Values from experiment

compound, source, bond length [Å]
"PrCo2Si2 (I4/mmm, ThCr2Si2 type, for Si-Si)", measured, 2.539
"Cs3Mo2Cl9 (bridging halogen, for Mo-Cl)", measured, 2.487
"LiMnF4 (short axial bond, for Mn-F)", measured, 1.817
"MnP4 (C2/c, monoclinic, eight-layer stacking variant, within Mn-Mn pairs, for Mn-Mn)", measured, 2.941
"YVO4 (I41/amd, zircon, shorter of two rare-earth-oxygen distances, for Y-O)", measured, 2.291
"Li5OsO6 (C2/m, two shorter bonds of compressed octahedron, for Os-O)", measured, 1.846
"CsCr3O8 (Cr(VI), tetrahedral, for Cr-O)", measured, 1.63
"PrCoO3 (Pm-3m, perovskite, for Co-O)", measured, 1.88
"Rb2Pt(CN)4(FHF)0.29(H2O)1.67 (preliminary, for Pt-Pt, along c)", measured, 2.89
"Ce (P63/mmc, double hcp, shorter of two near-neighbour distances, for Ce-Ce, 298 K)", measured, 3.62
Rb2As2F10O(H2O) (for As-F), measured, 1.72
"As2O3 (P21/c, claudetite, for As-O)", measured, 1.771
"Tl2Mo6Se6 (hexagonal chain compound, for Tl-Se)", measured, 3.39
"C (tetrahedrally coordinated structure, for C-C)", measured, 1.54
"SnF4 (terminal F, for Sn-F)", measured, 1.88
"Fe3(PO3OH)4(H2O)4 (P21/c, non-hydroxyl oxygen, for P-O)", measured, 1.52